Reported measurements

When NbN (fcc) is measured, the unit cell is a = 4.39 Å.